Th(OH)4 (amorphous) | measured | standard entropy 144 J/(mol K)
CoBr2 (298 K) | measured | standard entropy 134 J/(mol K)
Ca3(PO4)2 (β, low-temperature form, 298 K) | measured | standard entropy 236 J/(mol K)
Cr (298 K) | measured | standard entropy 23.47 J/(mol K)
Au(OH)3 (298 K) | measured | standard entropy 189 J/(mol K)
SiC (α, 298 K) | measured | standard entropy 16.6 J/(mol K)
Th (Fm-3m, fcc, uncertain, 298 K) | measured | standard entropy 53.4 J/(mol K)
Na2B4O7 (triclinic, 298 K) | measured | standard entropy 190 J/(mol K)
Pb5Bi12Se23 (298 K) | measured | standard entropy 2005 J/(mol K)
Bi2Te3 (298 K) | measured | standard entropy 261 J/(mol K)
Ag2S (acanthite, 298 K) | measured | standard entropy 140.6 J/(mol K)
NaAl2(AlSi3O10)(OH)2 (paragonite, 298 K) | measured | standard entropy 277.1 J/(mol K)
MoB (tetragonal, 298 K) | measured | standard entropy 25.3 J/(mol K)
AgI (298 K) | measured | standard entropy 116 J/(mol K)
In (298 K) | measured | standard entropy 58.1 J/(mol K)
K4Fe(CN)6(H2O)3 (monoclinic) | measured | standard entropy 593 J/(mol K)
CuO | measured | standard entropy 42.63 J/(mol K)
GaP (298 K) | measured | standard entropy 52.3 J/(mol K)
MgNi2 (298 K) | measured | standard entropy 88.7 J/(mol K)
V2O4 (298.15 K) | measured | standard entropy 102.93 J/(mol K)
K (Im-3m, bcc, 298.15 K) | measured | standard entropy 64.67 J/(mol K)
RbCl (298 K) | measured | standard entropy 95.9 J/(mol K)
Pr2O3 (298 K) | measured | standard entropy 158.57 J/(mol K)
CrI2 (monoclinic, 298 K) | measured | standard entropy 169 J/(mol K)
Ca2SiO4 (larnite, 298 K) | measured | standard entropy 127.6 J/(mol K)
SbCl3 (orthorhombic, 298 K) | measured | standard entropy 183.3 J/(mol K)
Cs2O (hexagonal, 298 K) | measured | standard entropy 146.9 J/(mol K)
ThC (298 K) | measured | standard entropy 59 J/(mol K)
MgBr2 (trigonal) | measured | standard entropy 123 J/(mol K)
C (Fd-3m, diamond, 298 K) | measured | standard entropy 2.377 J/(mol K)
SnBr2 (298 K) | measured | standard entropy 150 J/(mol K)
TiC (Fm-3m, 298.15 K) | measured | standard entropy 24.2 J/(mol K)